Q: What superconducting temperature has been measured for BaOs4P12 (Im-3, polycrystal, filled skutterudite)?
A: 1.8 K.

Q: What superconducting temperature has been measured for La1.925Sr0.075CuO4?
A: 27 K.

Task: give the experimental result for La2Mo6Se8 (R-3, Chevrel).
Answer: superconducting temperature 12 K

Q: What superconducting temperature has been measured for YBa2(Cu0.985Fe0.015)3O7 (orthorhombic, oxygen content 7-delta)?
A: 92 K.

Task: give the experimental result for YBa2Cu3O7 (optimal doping).
Answer: superconducting temperature 92 K

Q: What superconducting temperature has been measured for Hg0.8Tl0.2Ba2CaCu2O6.118 (ceramic, zero resistance, as sintered)?
A: 111 K.

Task: give the experimental result for Bi1.75Pb0.25Sr2Ca2Cu3O10 (ceramic, 2223, zero resistance, onset 115 K, oxygen content 10+delta, minor 2212 and 2201 phases).
Answer: superconducting temperature 105 K

Task: give the experimental result for Bi2Sr2CuO6 (approximate, from resistivity).
Answer: superconducting temperature 7 K

Task: give the experimental result for YBa2(Cu0.98Ni0.02)4O8 (ceramic, 124 phase, diamagnetic onset, nominal composition).
Answer: superconducting temperature 66 K

Task: give the experimental result for CeCu2Si2 (polycrystal, 1-2 at.% Cu excess, highest of series).
Answer: superconducting temperature 0.67 K

Task: give the experimental result for TlCa3Ba2Cu4O11 (ceramic, 1324, zero resistivity).
Answer: superconducting temperature 112 K

Task: give the experimental result for Mo0.5Tc0.5.
Answer: superconducting temperature 14 K

Task: give the experimental result for NdO0.82F0.18FeAs.
Answer: superconducting temperature 51 K

Task: give the experimental result for Hg (rhombohedral).
Answer: superconducting temperature 4.2 K

Task: give the experimental result for Hg0.06Sn0.94 (HgSn6 intermediate phase, 3.88 valence electrons per atom).
Answer: superconducting temperature 5.1 K

Task: give the experimental result for YBa2Cu3O7 (slightly oxygen deficient).
Answer: superconducting temperature 91 K

Q: What superconducting temperature has been measured for DyBa2Cu3O7 (Pmmm, ceramic, orthorhombic YBa2Cu3O7 type, zero resistance)?
A: 91 K.

Q: What superconducting temperature has been measured for Tl (hcp)?
A: 2.3 K.

Q: What superconducting temperature has been measured for NbN (Fm-3m, film, B1, specimen 88, transition 15.10-14.50 K)?
A: 15 K.

Task: give the experimental result for B0.3Ru0.7 (D10_2).
Answer: superconducting temperature 2.6 K

Q: What superconducting temperature has been measured for WC (Fm-3m, fcc (B1), metastable, rapidly quenched)?
A: 10 K.

Q: What superconducting temperature has been measured for PbMo6Se8 (R-3, Chevrel phase, rhombohedral)?
A: 3.6 K.

Task: give the experimental result for Tl2Ba2Ca3Cu4O12 (Tl-2234, approximate, typical value).
Answer: superconducting temperature 100 K

Task: give the experimental result for YBa2Cu3O7 (123, oxygen content 7-δ).
Answer: superconducting temperature 90 K

Q: What superconducting temperature has been measured for PtSi?
A: 0.93 K.

Task: give the experimental result for Tl2Ba2Ca2Cu3O10 (ceramic, 2223, multiphase sample, sintered 3 h at 880 C).
Answer: superconducting temperature 120 K

Q: What superconducting temperature has been measured for NbN0.7C0.3 (Fm-3m, B1 (NaCl type), approximate maximum versus composition)?
A: 18 K.

Task: give the experimental result for Nb3Al0.95Be0.05.
Answer: superconducting temperature 20 K

Task: give the experimental result for LiFeAs (111).
Answer: superconducting temperature 18 K

Task: give the experimental result for Re13W12 (D8_b).
Answer: superconducting temperature 5.2 K

Task: give the experimental result for YBa2Cu3O6.96.
Answer: superconducting temperature 93 K

Task: give the experimental result for HgBa2CuO4 (maximum Tc, optimal doping).
Answer: superconducting temperature 95 K